Ti3N4
Band gap: 0.93 eV

RuTi
Band gap: 0 eV